Measurements on V3Ge (Pm-3n, A-15) yield a superconducting temperature of 6.1 K. By experiment, one obtains for U (α) a superconducting temperature of 0.17 K. Measurements on YBa2Cu3O6.51 (ortho-II, transition width 2.7 K, aged for oxygen ordering) yield a superconducting temperature of 56 K. Measurements on V3Si (A15, approximate; common to samples with 25 to 26 at% Si, heat treated at 1200 C) yield a superconducting temperature of 16 K. By experiment, one obtains for PdTh2 a superconducting temperature of 0.85 K. Measurements on Pd1.1Te yield a superconducting temperature of 4.1 K. Measurements on HgBa2CuO4 (oxygen excess, O4+delta) yield a superconducting temperature of 97 K. By experiment, one obtains for YBa2Cu3O7 (unirradiated) a superconducting temperature of 90 K. By experiment, one obtains for TlBa2CaCu2O7 (polycrystal, Tl1212, tetragonal, Ar-annealed, optimally doped, nominal oxygen content) a superconducting temperature of 100 K. By experiment, one obtains for V0.5Ti0.49Mo0.01 (β, bcc) a superconducting temperature of 6.9 K. By experiment, one obtains for Bi2Sr2CaCu2O8 (Bi-2212, prepared at 840 C in 2% O2) a superconducting temperature of 82 K. By experiment, one obtains for LaB6 a superconducting temperature of 0.12 K.